Reported measurements

compound, source, melting point [K]
BaS (cubic), experimental, 2473
MgSiO3 (III), experimental, 1850